{"formula": "N2 (Pa-3, α, 15 K)", "source": "experimental", "unit cell": "a = 5.66 Å"}
{"formula": "ZnSO4(H2O)6 (bianchite)", "source": "experimental", "unit cell": "b = 7.2 Å, c = 24.49 Å"}
{"formula": "Sm (hexagonal)", "source": "experimental", "unit cell": "a = 3.62 Å, c = 26.25 Å"}
{"formula": "Al0.50In0.50N (P63mc, film, wurtzite)", "source": "experimental", "unit cell": "a = 3.33 Å, c = 5.38 Å"}